Ce3Al
Bandgap: 0 eV

silver aluminium sulfide
Bandgap: 3.13 eV